formula	superconducting temperature (lab-measured) [K]
LaIrSi2 (Cmcm, CeNiSi2 type)	2.03
TlBa2CaCu2O7 (approximate value)	100
Ta5Mo15W25Re35Ru20 (tetragonal)	5.46
UBe13 (Fm-3c, NaZn13 type, higher-Tc variant, set by processing)	0.9